- Ag: shear modulus (lab-measured) 29 GPa
- Al: shear modulus (lab-measured) 24 GPa
- Al (Fm-3m, polycrystal, fcc, 298 K): shear modulus (lab-measured) 26.5 GPa
- Sb (rhombohedral): shear modulus (lab-measured) 20 GPa